Laboratory data

According to lab measurements, LiAlO2 (I41/amd, δ) has a density of 3.51 g/cm³.
In the laboratory, Tb3Fe0.5SnS7 (hexagonal, calculated from X-ray cell) shows a density of 5.643 g/cm³.
In the laboratory, Na2Al2Si3O10(H2O)2 (tetranatrolite, natural, minor Ca and K) shows a density of 2.28 g/cm³.
In the laboratory, Na9Sm(Si2Se6)2 (monoclinic, from X-ray cell) shows a density of 3.677 g/cm³.
According to lab measurements, SnSe (orthorhombic, 300 K) has a density of 6.179 g/cm³.
According to lab measurements, SiO2 (cristobalite, given as specific gravity, 298 K) has a density of 2.33 g/cm³.
According to lab measurements, MnO2 has a density of 5.2 g/cm³.
According to lab measurements, Mg2SiO4 (orthorhombic, 298 K) has a density of 3.21 g/cm³.
In the laboratory, Al (fibre) shows a density of 2.7 g/cm³.
According to lab measurements, NaBF4 (293.15 K) has a density of 2.47 g/cm³.
According to lab measurements, Be3N2 (298 K) has a density of 2.7 g/cm³.
According to lab measurements, CaAl2Si6O16(H2O)4 (yugawaralite, from X-ray cell) has a density of 2.22 g/cm³.